Measured properties

## K3Fe10S14 (I4/mmm, bartonite, calculated from cell)
Measured results
density: 3.286 g/cm³